Reported measurements

composition	refractive index (experimental)
CaSiO3 (at 589 nm, wollastonite, monoclinic, mean index, natural mineral)	1.63
(CaSO4)2(H2O) (at 589 nm, bassanite, in the basal plane)	1.558
ZnS (film, within transparency range)	2.32
AlSb (F-43m, zincblende, at photon energy near the band gap)	3.4
Be3Al2Si6O18 (at 589 nm, beryl)	1.598
ZnS (F-43m, at 200 nm, cubic)	2.32
CaCO3 (R-3c, at 589 nm, calcite, ordinary ray, in the basal plane)	1.658
Gd3Sc2Ga3O12 (Ia-3d, at 1060 nm, garnet)	1.942
Al2SiO4F2 (at 589 nm, topaz, white variety, greatest principal value)	1.62
K2H2P2O6(H2O)3 (at 589 nm, middle principal value, 298 K)	1.4843
AlPO4 (at 400 nm, in the basal plane, 298 K)	1.5369
Ca5(PO4)3Cl (at 589 nm, chlorapatite, along c)	1.6675
NH4CoPO4(H2O)6 (at 589 nm, middle principal value)	1.53
KCa4F(Si4O10)2(H2O)8 (at 589 nm, apophyllite, along c)	1.537
Tl2Mn(SO4)2(H2O)6 (P21/c, at 589.3 nm, schönite type, middle principal value, 298 K)	1.5996
(UO2)3P2O8(H2O)6 (at 589 nm, phosphuranylite, middle principal value)	1.72
CaAl2O4 (at 589 nm, monoclinic, middle principal value)	1.655
ZrO2 (film, nominal value)	2
Na2CO3(H2O)10 (at 589 nm, natron)	1.425
H2NaZn3(AsO4)3 (at 589 nm, least principal value)	1.745
Al2O3 (R-3c, at 1060 nm, sapphire)	1.755
K3H(SO4)2 (at 589 nm, middle principal value)	1.49
Ag (film, at 750 nm, chemically deposited, 298 K)	0.17
La2O3 (film, at 2000 nm)	1.82